K2PtCl6 (298 K) by measurement -> heat capacity 205.6 J/(mol K)
SiO2 (quartz, typical rounded value) by measurement -> heat capacity 42 J/(mol K)
Cr2Se3 (α, 298.15 K) by measurement -> heat capacity 120.8 J/(mol K)
SiO2 (α-quartz, 300 K) by measurement -> heat capacity 44.77 J/(mol K)
Sb (room temperature or 0-100 C mean) by measurement -> heat capacity 25.5 J/(mol K)
NiCl2 (298 K) by measurement -> heat capacity 71.76 J/(mol K)
Dy (column labelled Cv in source, 298 K) by measurement -> heat capacity 27.7 J/(mol K)
P (red, mean over temperature range, 288 to 371 K) by measurement -> heat capacity 22 J/(mol K)
SiO2 (quartz, 273 K) by measurement -> heat capacity 43.68 J/(mol K)
Be by measurement -> heat capacity 18.49 J/(mol K)
Mg (293 K) by measurement -> heat capacity 24.4 J/(mol K)
AgBr (298 K) by measurement -> heat capacity 54.7 J/(mol K)
Fe(OH)3 (298 K) by measurement -> heat capacity 101.5 J/(mol K)
S (α, mean over 0 to 100 °C, 273 to 373 K) by measurement -> heat capacity 23.4 J/(mol K)
CaC2 (α, 298 K) by measurement -> heat capacity 62.34 J/(mol K)
Ag (approximate) by measurement -> heat capacity 27 J/(mol K)
SiO2 (P42/mnm, stishovite, 298 K) by measurement -> heat capacity 43.03 J/(mol K)
MgCr2O4 (Fd-3m, spinel, 298 K) by measurement -> heat capacity 127 J/(mol K)
LiCl(H2O) (298 K) by measurement -> heat capacity 97.9 J/(mol K)
Bi2S3 by measurement -> heat capacity 129 J/(mol K)
As2Se3 (P21/c, 298 K) by measurement -> heat capacity 121.6 J/(mol K)
As (α, grey, 298 K) by measurement -> heat capacity 24.74 J/(mol K)
CsF (fcc, 298 K) by measurement -> heat capacity 51.1 J/(mol K)
MgAl2O4 (spinel) by measurement -> heat capacity 113 J/(mol K)